## Fe (fcc, for Ni)
Measured results
activation energy of diffusion: 2.8 eV

## Si (for Zn, 1253 to 1543 K)
Measured results
activation energy of diffusion: 1.4 eV

## Ca0.67Na0.33Al1.67Si2.33O8 (plagioclase, for Sr, along perpendicular to [001])
Measured results
activation energy of diffusion: 2.8 eV

## CdS (for Ag)
Measured results
activation energy of diffusion: 0.63 eV

## Zn (dilute, for Cd, along c, 497 to 689 K)
Measured results
activation energy of diffusion: 0.89 eV

## CdTe (effective, at Cd pressure P(Cd, c.s.), for Ge, 903 to 1203 K)
Measured results
activation energy of diffusion: 2.1 eV

## Pb0.98Sn0.02 (for Pb)
Measured results
activation energy of diffusion: 0.98 eV

## Ge (6e+18 carriers per cm³, n-type, for Ge, 1023 to 1143 K)
Measured results
activation energy of diffusion: 2.6 eV